Laboratory data

BaF2 (for F) | experimental | vacancy migration energy 0.62 eV
NaCl (positive ion vacancy, extrinsic region, for Na) | experimental | vacancy migration energy 0.77 eV